Measured properties

| compound | refractive index, experimental |
|---|---|
| BaTiO3 (tetragonal, wavelength within 546-633 nm, along c) | 2.4 |
| KAlSi3O8 (P-1, microcline, mean of principal indices) | 1.5 |
| RbH2AsO4 (at 300 nm, tetragonal, in the basal plane) | 1.6 |
| Al2O3 (at 589 nm, hexagonal, least principal value) | 1.8 |
| Ca2Al2O5(H2O)8 (at 589 nm, C2AH8, in the basal plane) | 1.5 |
| Na4Fe(CN)6(H2O)10 (P21/c, at 589 nm, least principal value) | 1.5 |
| Mg2(B6O7(OH)6)2(H2O)9 (P21/c, at 589 nm, admontite, middle principal value) | 1.5 |
| CeO2 (mean index) | 2.3 |
| CaCO3(H2O)6 (at 589 nm, ikaite, approximate, least principal value) | 1.5 |
| SiO2 (at 589.56 nm, α-quartz, along c) | 1.6 |
| As40S60 (amorphous, film, at 632.8 nm, before light exposure, film under 100 nm thick) | 2.5 |
| NH4H2PO4 (at 589 nm, biphosphammite, tetragonal crystal) | 1.5 |
| B(OH)3 (at 589 nm, sassolite, greatest principal value) | 1.5 |
| K2CrO4 (at 589 nm, tarapacaite, middle principal value) | 1.7 |
| Nd2O3 (at 589 nm, only one index listed) | 2 |
| MnSiO3 (at 589 nm, rhodonite, natural mineral, Honshu, may contain Ca, least principal value) | 1.7 |